Q: What thermal conductivity has been measured for Fe0.661Ni0.339 (293 K)?
A: 11.049 W/(m K).

Task: give the experimental result for NiO (Fm-3m, NaCl type, 0% porosity, 1273 K).
Answer: thermal conductivity 4.6 W/(m K)

Q: What thermal conductivity has been measured for SrTiO3 (La-doped, 300 K)?
A: 9.1 W/(m K).

Q: What thermal conductivity has been measured for SiC (298 K)?
A: 145 W/(m K).

Task: give the experimental result for BeO (polycrystal, bromellite, 298 K).
Answer: thermal conductivity 223.3 W/(m K)

Q: What thermal conductivity has been measured for C (monolayer, graphene, single layer supported on SiO2; phonon non-equilibrium neglected, likely overestimated, in the basal plane, 298 K)?
A: 840 W/(m K).

Q: What thermal conductivity has been measured for SiC (polycrystal)?
A: 67 W/(m K).

Q: What thermal conductivity has been measured for ZrB2 (ceramic, hot pressed, 0.2 wt% C sintering aid, grain size 25 um, corrected to full density, 298 K)?
A: 99 W/(m K).

Task: give the experimental result for Bi2Te3 (total).
Answer: thermal conductivity 1.85 W/(m K)

Q: What thermal conductivity has been measured for AlN (substrate material, 298 K)?
A: 230 W/(m K).

Q: What thermal conductivity has been measured for TlInTe2 (lattice part, 303 K)?
A: 0.46 W/(m K).

Q: What thermal conductivity has been measured for U (unirradiated, 366 K)?
A: 27.35 W/(m K).